Measured properties

SiO2 (amorphous, fused quartz) by measurement -> static permittivity 4.1
NaNO2 (orthorhombic, eps22, unclamped, along b) by measurement -> static permittivity 5.5
Ba0.9Sr0.1TiO3 (ceramic, tetragonal, 298 K) by measurement -> static permittivity 750
NaBa2Nb5O15 (tetragonal, along a, 298 K) by measurement -> static permittivity 242
Ge (approximate value) by measurement -> static permittivity 15
CaMg(CO3)2 (R-3, dolomite, electromagnetic well-logging value) by measurement -> static permittivity 6.8
P (black, E parallel to x axis in cleavage plane, reflectivity extrapolated to zero frequency, along x, 15 K) by measurement -> static permittivity 15
K0.5Na0.5NbO3 (0.5% Mn-doped, flux grown) by measurement -> static permittivity 730
GdAlO3 (film, hexagonal) by measurement -> static permittivity 15
SbSI (polycrystal, clamped (constant strain), polar axes aligned, along c, 273 K) by measurement -> static permittivity 550
CdS (constant strain (clamped), along polar axis, along c) by measurement -> static permittivity 8.9
TiO2 (P42/mnm, ceramic, rutile, microwave frequency, conventionally sintered at 1300 C) by measurement -> static permittivity 101
GaP (F-43m, zincblende, low frequency) by measurement -> static permittivity 11
BaNd2Ti4O12 (ceramic, approximate, microwave frequency) by measurement -> static permittivity 80
TiO2 (P42/mnm, rutile, approximate, microwave substrate) by measurement -> static permittivity 100
BeO (ceramic, at 25 GHz, 99.5% BeO ceramic, 1073 K) by measurement -> static permittivity 6.7
Sr0.25Ba0.75Nb2O6 (tetragonal, along c, 298 K) by measurement -> static permittivity 118
InP (F-43m, zincblende) by measurement -> static permittivity 12
Ba3MnNb2O9 (ceramic, perovskite, at 9.3 GHz) by measurement -> static permittivity 39
AlN (along c, 298 K) by measurement -> static permittivity 10
H2 (solid, normal hydrogen, at triple point, 13.957 K) by measurement -> static permittivity 1.3
PbWO4 (at 1.59 kHz, along c, 297.5 K) by measurement -> static permittivity 31
Pb1.1Ti0.1Nb1.9O6 (ceramic, orthorhombic, poled ceramic, eps33, 94.9% dense, 298 K) by measurement -> static permittivity 140
Ba3La2Ti2Nb2O15 (at microwave frequency) by measurement -> static permittivity 49
La2O3 (film, single-crystal thin film) by measurement -> static permittivity 30
PbZr0.6Ti0.4O3 (film, rhombohedral perovskite, [100]-oriented sol-gel film, approximate, along [100]) by measurement -> static permittivity 800
GaSb (sphalerite) by measurement -> static permittivity 15
LiF by measurement -> static permittivity 9
La(Mg0.5Ti0.5)O3 (ceramic, at microwave frequency, sol-gel derived) by measurement -> static permittivity 27
NdGaO3 (at microwave frequency) by measurement -> static permittivity 22
Al2O3 (film, atomic layer deposited, approximate value) by measurement -> static permittivity 9.1
Pb(Mg0.3333Nb0.6667)0.7Ti0.3O3 (poled, free (constant stress), along [001]) by measurement -> static permittivity 5100